Bandgap
- Na6Si3S8O: 3.57 eV
- Li2ZnSnS4: 2.87 eV